Reported measurements

## Cu0.802Sn0.198 (polycrystal, γ, for Cu, 873 to 998 K)
Experimental results
diffusion prefactor D0: 0.0036 cm²/s

## U (Im-3m, γ (bcc), high-temperature linear part of Arrhenius plot, for Co)
Experimental results
diffusion prefactor D0: 0.000351 cm²/s

## Mg2SiO4 (Pnma, forsterite, for Si)
Experimental results
diffusion prefactor D0: 1.5e-06 cm²/s

## Fe2O3 (for Fe)
Experimental results
diffusion prefactor D0: 400000 cm²/s

## Mo0.16Ni0.84 (polycrystal, for Mo, 1273 to 1623 K)
Experimental results
diffusion prefactor D0: 1.3 cm²/s

## PbSe (for Cl, 673 to 1123 K)
Experimental results
diffusion prefactor D0: 1.6e-08 cm²/s

## Pt (fcc, second term of two-exponential fit, for Pt)
Experimental results
diffusion prefactor D0: 0.6 cm²/s

## Au (fcc, for Au, 1031 to 1333 K)
Experimental results
diffusion prefactor D0: 0.084 cm²/s

## GaAs (for Mn, 700 to 1250 K)
Experimental results
diffusion prefactor D0: 0.65 cm²/s

## Ta (interstitial solute, for O)
Experimental results
diffusion prefactor D0: 0.004 cm²/s

## InSb (for Au)
Experimental results
diffusion prefactor D0: 0.0007 cm²/s

## Au (for Au, 979 to 1283 K)
Experimental results
diffusion prefactor D0: 0.15 cm²/s

## Ag0.515Mg0.485 (for Ag, 773 to 973 K)
Experimental results
diffusion prefactor D0: 0.37 cm²/s

## Ti (α, for H, 298 to 373 K)
Experimental results
diffusion prefactor D0: 0.06 cm²/s

## MgO (for Ni, 1773 to 1973 K)
Experimental results
diffusion prefactor D0: 1.3e-06 cm²/s

## Zr (β, chemical diffusion, solid solution range, for O, 1322 to 1473 K)
Experimental results
diffusion prefactor D0: 0.977 cm²/s

## Tl (P63/mmc, hcp, self-diffusion, for Tl, along c)
Experimental results
diffusion prefactor D0: 0.4 cm²/s

## AgCl (for Mn, 593 to 703 K)
Experimental results
diffusion prefactor D0: 2.9 cm²/s

## Ag0.9013Pd0.0987 (for Ag, 988 to 1215 K)
Experimental results
diffusion prefactor D0: 0.122 cm²/s

## Cu (for Pd, 1080 to 1329 K)
Experimental results
diffusion prefactor D0: 1.71 cm²/s

## Ti (Im-3m, β, above about 1200 C, for Mo)
Experimental results
diffusion prefactor D0: 3.6 cm²/s

## Fe (Im-3m, α, bcc, interstitial, for C)
Experimental results
diffusion prefactor D0: 0.011 cm²/s

## Fe0.946Cr0.054 (for Fe, 953 to 1093 K)
Experimental results
diffusion prefactor D0: 3.7 cm²/s

## Si (intrinsic doping conditions, for B)
Experimental results
diffusion prefactor D0: 1 cm²/s